formula	elastic constant C44 (measured) [GPa]
Ca3Al2(SiO4)1.74(H4O4)1.28 (hibschite, garnet, 298 K)	63.9
In	6.5